Measured properties

- Ni (bulk metal, approximate): saturation moment per atom (experimental) 0.6 μB